Reported measurements

composition	unit cell (lab-measured)
RbZn(HSeO3)2Cl	a = 6.479 Å, b = 6.11 Å, c = 10.741 Å
PrPd3S4 (Pm-3n, powder, NaPt3O4 type)	a = 6.699 Å